Reported measurements

LaFePO (P4/nmm, tetragonal, for Fe, 4.2 K) was studied experimentally, and its quadrupole splitting equals 0.19 mm/s.
As measured, FeTiO3 (R-3, ilmenite, Fe2+, for Fe, 4.2 K) is found to have a quadrupole splitting of 1.44 mm/s.